Laboratory data

[experimental] SO3 (asbestos-like, unstable): formation enthalpy = -105.2 kcal/mol